Q: What thermal conductivity has been measured for NH4H2PO4 (tetragonal, along c, 339.2 K)?
A: 0.00711 W/(cm K).

Task: give the experimental result for Mo (2600 K).
Answer: thermal conductivity 0.825 W/(cm K)

Task: give the experimental result for FeSi2 (polycrystal, 1273 K).
Answer: thermal conductivity 0.037 W/(cm K)

Q: What thermal conductivity has been measured for C (Fd-3m, diamond)?
A: 19 W/(cm K).

Q: What thermal conductivity has been measured for Ge (diamond)?
A: 0.6 W/(cm K).

Task: give the experimental result for C (Fd-3m, diamond, 300 K).
Answer: thermal conductivity 19.5 W/(cm K)

Task: give the experimental result for Mo (1800 K).
Answer: thermal conductivity 0.907 W/(cm K)

Task: give the experimental result for BN (F-43m, polycrystal, cubic).
Answer: thermal conductivity 6 W/(cm K)

Task: give the experimental result for Au (fcc, 273 K).
Answer: thermal conductivity 3.19 W/(cm K)

Task: give the experimental result for Ag (973 K).
Answer: thermal conductivity 3.74 W/(cm K)

Task: give the experimental result for InAs (n-type, 300 K).
Answer: thermal conductivity 0.27 W/(cm K)

Q: What thermal conductivity has been measured for Al2O3 (R-3c, corundum, in the basal plane)?
A: 0.33 W/(cm K).